Laboratory data

## SiC (film, 4H, donor, hexagonal site, implanted epilayer, approximate, for P)
Measured results
defect level below the conduction band: 0.053 eV

## Ge (acceptor, 2-/3- transition, substitutional, for Ag)
Measured results
defect level below the conduction band: 0.144 eV

## Ge (negatively charged vacancy, for vacancy)
Measured results
defect level below the conduction band: 0.54 eV

## GaAs (deep donor, approximate value, for EL2 native defect (As antisite related))
Measured results
defect level below the conduction band: 0.75 eV

## C (diamond, deep donor, substitutional, thermal ionization energy, for N, 77 K)
Measured results
defect level below the conduction band: 1.7 eV

## C (Fd-3m, film, diamond, donor, activation energy, P-doped 7-8e18 cm-3, for P)
Measured results
defect level below the conduction band: 0.59 eV

## GaN (acceptor, Ga site, electron trap E3, for Fe)
Measured results
defect level below the conduction band: 0.58 eV

## Ge (donor, (0/+), for self-interstitial)
Measured results
defect level below the conduction band: 0.24 eV

## Ge (for Li)
Measured results
defect level below the conduction band: 0.0093 eV

## Si (for O)
Measured results
defect level below the conduction band: 0.07 eV

## CdS (donor, first ionization, usual assignment, for Cd interstitial)
Measured results
defect level below the conduction band: 0.05 eV

## Si (double donor, singly ionized (+/2+), isolated substitutional, for S)
Measured results
defect level below the conduction band: 0.61 eV